Pd is a metal, with no bandgap.

PdSb has a bandgap of 0 eV. It is a metal.